formula, source, unit cell
CaTm2S4 (Yb3S4 type), experimental, "a = 12.85 Å, b = 12.98 Å, c = 3.84 Å"
CuSmPbS3, experimental, "a = 3.9 Å, b = 13.28 Å, c = 10.3 Å"
Mg10Ir19B16 (I-43m), experimental, a = 10.568 Å
PuO2 (298 K), experimental, a = 5.396 Å